| compound | Young's modulus [GPa], experimental |
|---|---|
| AlN (ceramic) | 333 |
| Al2O3 (R-3c, ceramic, α, 99.9% pure, grain size 15-45 um) | 393 |
| Cu (polycrystal, hard-drawn, commercial purity conductor, 293 K) | 112.77 |
| B4C (ceramic, commercial sintered ceramic, density 2.5 g/cm3) | 450 |
| Pt (annealed, 1173 K) | 132.7 |
| Fe (973 K) | 147.1 |
| CdGeAs2 | 76 |
| Cu | 129.8 |
| Fe (polycrystal, electrolytic iron) | 206 |
| Pb0.47Sn0.53Te (Fm-3m, NaCl type, along [100], 298 K) | 114 |
| W (Im-3m, bcc, 298 K) | 406 |
| Ni (polycrystal, cast block, average over directions) | 199.5 |